Reported measurements

Experiments find that Nb5Ga4 (incongruent) has a melting point of 1540 °C. Experiments find that FeAl (Pm-3m, B2) has a melting point of 1300 °C.